Ca2AlNbO6 | measured | monoclinic angle β 89.95 °
Na0.1K8.6Ba0.04Al9.3Si26.8O72(H2O)19.6 (K-heulandite) | measured | monoclinic angle β 115.93 °
K(UO2)2(SO4)(OH)3(H2O) (zippeite, synthetic) | measured | monoclinic angle β 104.13 °
B2Se3 (monoclinic, 300 K) | measured | monoclinic angle β 90 °
NaCa2Al2(PO4)2F4(OH)(H2O)2 (morinite) | measured | monoclinic angle β 105.46 °
Na2Mg6Si8O22F2 (fluormagnesiorichterite) | measured | monoclinic angle β 102.95 °
(S3Se)2(Sb4F17)(SbF6)3 (unconventional B21/c cell) | measured | monoclinic angle β 91.59 °
Pd6P (deuterium-free host) | measured | monoclinic angle β 110.41 °
Na2Te2O6(H2O)1.5 | measured | monoclinic angle β 99.429 °
KInP2O7 (NaFeP2O7 (I) type) | measured | monoclinic angle β 106.3 °
Se4.7S3.3 (alpha-selenium type, monoclinic, approximate composition) | measured | monoclinic angle β 90.8 °
(NH4)2B4O5(OH)4(H2O)2 | measured | monoclinic angle β 139.4 °
Cs2Si2Te6 (monoclinic) | measured | monoclinic angle β 100.35 °
SrAl2O4 (monoclinic, stuffed tridymite) | measured | monoclinic angle β 93.43 °
Cs4Si4Se10 (monoclinic) | measured | monoclinic angle β 106.68 °
FeSO4(H2O)7 (melanterite, monoclinic) | measured | monoclinic angle β 105.57 °
TbBr3 (monoclinic) | measured | monoclinic angle β 110.47 °
Ni3Sn2S2 (monoclinic) | measured | monoclinic angle β 124.55 °
ZnSe2O5(H2O)3 (monoclinic, earlier cell, later reformulated as Zn(HSeO3)2(H2O)2) | measured | monoclinic angle β 82.5 °
CoAs2 (deformed marcasite, 299 K) | measured | monoclinic angle β 90.45 °
CaHPO4(H2O)2 (H4_6 (gypsum type)) | measured | monoclinic angle β 95.3 °
Ca2FeAl2O(SiO4)(Si2O7)(OH) (epidote) | measured | monoclinic angle β 115 °
PbSiO3 (alamosite) | measured | monoclinic angle β 112.75 °
Ta2PdS6 | measured | monoclinic angle β 114.51 °
Nd2(MoO4)3 | measured | monoclinic angle β 108.54 °
RhSb2 | measured | monoclinic angle β 116.9 °
NaSi7O13(OH)3(H2O)3 (magadiite, natural, air dried, monoclinic indexing) | measured | monoclinic angle β 96.8 °
Er10(C2)2I18 (293 K) | measured | monoclinic angle β 105.11 °
CaLiAl2(AlBeSi2)O10(OH)2 (bityite-2M1, natural specimen) | measured | monoclinic angle β 95.14 °
Al2(NH4)(PO4)2(OH)(H2O)2 (monoclinic) | measured | monoclinic angle β 103.59 °
Ag2In2SiS6 (monoclinic) | measured | monoclinic angle β 109.25 °
MnSeO3(H2O)2 (monoclinic) | measured | monoclinic angle β 76 °